Ta (bcc, 293 K) by measurement -> thermal conductivity 58.6 W/(m K)
Pb (sand cast, 296 K) by measurement -> thermal conductivity 35 W/(m K)